Measured properties

[measured] K2CuF4 (shortest bond of Jahn-Teller distorted octahedron, for Cu-F): bond length = 1.92 Å
[measured] Mg2Ga (P-62c, for Mg-Ga): bond length = 2.8 Å
[measured] SrCrF4 (KBrF4 type, for Cr-F): bond length = 1.98 Å
[measured] CeAl (CeAl type, oC16, for Ce-Ce): bond length = 3.32 Å